{"formula": "Mg1.78Fe0.22SiO4 (Fd-3m, ringwoodite (γ), hydrous, 0.79 wt% H2O)", "source": "experimental", "unit cell": "a = 8.09 Å"}
{"formula": "Cr0.95Mo0.05 (film, 30 nm film on glass)", "source": "experimental", "unit cell": "a = 2.89 Å"}
{"formula": "CoMnSb (C1)", "source": "experimental", "unit cell": "a = 5.89 Å"}
{"formula": "LaRu4P12 (Im-3, filled skutterudite)", "source": "experimental", "unit cell": "a = 8.06 Å"}
{"formula": "Zn4Sb3 (R-3c, β)", "source": "experimental", "unit cell": "a = 12.23 Å, c = 12.41 Å"}
{"formula": "HfBe13 (Fm-3c, NaZn13 type)", "source": "experimental", "unit cell": "a = 10.01 Å"}
{"formula": "Yb (Fm-3m, ccp, 1047 K)", "source": "experimental", "unit cell": "a = 5.6 Å"}
{"formula": "PrSi2 (I41/amd, ThSi2 type)", "source": "experimental", "unit cell": "a = 4.14 Å, c = 13.64 Å"}
{"formula": "FeNd2B3 (R-3m, powder)", "source": "experimental", "unit cell": "a = 5.46 Å, c = 24.28 Å"}
{"formula": "Al0.4227Ir0.2222Nb0.3550 (P63/mcm, A' phase, MgZn2 superstructure)", "source": "experimental", "unit cell": "a = 8.84 Å, c = 8.22 Å"}
{"formula": "Mn3P (I-4, Fe3P type)", "source": "experimental", "unit cell": "a = 9.18 Å, c = 4.61 Å"}
{"formula": "Si (Fd-3m, diamond)", "source": "experimental", "unit cell": "a = 5.4 Å"}
{"formula": "MnO2 (ramsdellite, approximate, rounded value)", "source": "experimental", "unit cell": "a = 4.5 Å, c = 9.3 Å"}
{"formula": "CsNiCl3 (CsCuCl3 type, larger six-molecule cell)", "source": "experimental", "unit cell": "a = 7.18 Å"}
{"formula": "Ti (Im-3m, BCC, phase stable above 882 C)", "source": "experimental", "unit cell": "a = 3.32 Å"}
{"formula": "CsNiF3 (R-3m, 9L perovskite, BaRuO3 type, metastable high-pressure form I)", "source": "experimental", "unit cell": "a = 6.15 Å, c = 22.35 Å"}
{"formula": "Li3Hg (Fm-3m, DO_3)", "source": "experimental", "unit cell": "a = 6.55 Å"}
{"formula": "ErFe10.8Ti1.2 (I4/mmm, ThMn12 type)", "source": "experimental", "unit cell": "a = 8.49 Å, c = 4.79 Å"}
{"formula": "La0.9Ca0.1Mn0.9Li0.1O3 (ceramic, monoclinic, nominal composition, minute unidentified XRD peaks)", "source": "experimental", "unit cell": "a = 5.49 Å, b = 5.5 Å, c = 7.8 Å"}
{"formula": "Ca5Si6O22H10 (tobermorite, pseudo-orthorhombic cell, Z = 4)", "source": "experimental", "unit cell": "a = 11.3 Å, b = 7.33 Å"}
{"formula": "Rb(NpO2)(NO3)3 (R-3m)", "source": "experimental", "unit cell": "a = 9.22 Å, c = 9.42 Å"}
{"formula": "MoAl7 (monoclinic)", "source": "experimental", "unit cell": "a = 5.12 Å, b = 13 Å, c = 13.5 Å"}
{"formula": "BaCrO4", "source": "experimental", "unit cell": "a = 9.11 Å, b = 5.54 Å, c = 7.34 Å"}
{"formula": "Ag2FeSnS4 (hocartite)", "source": "experimental", "unit cell": "a = 5.74 Å, c = 10.96 Å"}